Values from experiment

[lab-measured] Al (at 58.4 nm): refractive index = 0.72
[lab-measured] LiB3O5 (Pna21, at 632.8 nm, least principal value): refractive index = 1.6
[lab-measured] Ba2NaNb5O15 (at 1064 nm, greatest principal value, 293 K): refractive index = 2.3
[lab-measured] SiO2 (at 589.3 nm, 300 K): refractive index = 1.5